Values from experiment

| compound | unit cell, measured |
|---|---|
| Cu0.5Fe1.3Rh1.2S4 (spinel) | a = 9.8 Å |
| Eu0.667MoO4 (I41/a, defect scheelite type) | a = 5.226 Å, c = 11.52 Å |